Values from experiment

When Y2O3 (cubic, Y on C2 site, middle bond, for Y-O) is measured, the bond length is 2.3 Å.
When K3Dy(PO4)2 (P21/m, shortest K-O bond, K3-O6, for K-O, 296 K) is measured, the bond length is 2.6 Å.
Researchers measured K4(PO2NH)4(H2O)4 (P21/c, for P-N) and found that its bond length is 1.7 Å.
When Cs2SeCl6 (Fm-3m, for Se-Cl) is measured, the bond length is 2.4 Å.
When ThAl (C2221, ThAl type, for Al-Al) is measured, the bond length is 2.5 Å.
When SiO2 (amorphous, average, for Si-O) is measured, the bond length is 1.6 Å.
When Li3N (Li within the layers, three-coordinate, for Li-N) is measured, the bond length is 2.1 Å.
When NaCuF3 (shortest bonds of distorted octahedron, for Cu-F) is measured, the bond length is 1.9 Å.
When (NH4)2Te(S2O3)2 (P21/c, monoclinic, Te-S2 bond, for Te-S) is measured, the bond length is 2.4 Å.
When VCrO4 (Cmcm, longer of two distances, for V-O) is measured, the bond length is 1.8 Å.
When H2O (I41/amd, ice VIII, hydrogen-bonded neighbours, for O-O) is measured, the bond length is 3 Å.
Researchers measured KAlSi3O8 (low microcline, mean over T2O tetrahedron, Pontiskalk, for Si-O) and found that its bond length is 1.6 Å.
When GeO2 (rutile, for Ge-O) is measured, the bond length is 1.9 Å.
Researchers measured ErS (Fm-3m, NaCl type (B1), for Er-S) and found that its bond length is 2.7 Å.
When AuTe2Cl (Cmcm, orthorhombic, for Te-Te) is measured, the bond length is 2.8 Å.
When Nd0.5Sr0.5MnO3 (short bond, charge-ordered state, for Mn-O, along [-110], 10 K) is measured, the bond length is 1.9 Å.
When OsSb2 (loellingite, two of the six metal-anion bonds, for Os-Sb, 298 K) is measured, the bond length is 2.6 Å.
When MoO2 (distorted rutile, shorter of alternating metal-metal distances, for Mo-Mo) is measured, the bond length is 2.5 Å.
When Dy (P63/mmc, α (hcp), mean over the 12 nearest neighbours, for Dy-Dy, 298 K) is measured, the bond length is 3.5 Å.
Researchers measured Ba2Cu(OH)6 (shortest bond of Jahn-Teller distorted octahedron, for Cu-O) and found that its bond length is 2 Å.
Researchers measured Y (P63/mmc, hcp, for Y-Y, 298 K) and found that its bond length is 3.6 Å.
Researchers measured PbMo6S8 (R-3, PbMo6S8 type, to the two axial S atoms on the ternary axis, for Pb-S) and found that its bond length is 2.8 Å.
Researchers measured Y2Mn2O7 (pyrochlore, for Mn-O) and found that its bond length is 1.9 Å.
Researchers measured PbSO4 (Pnma, anglesite, mean of 10 distances, for Pb-O) and found that its bond length is 2.8 Å.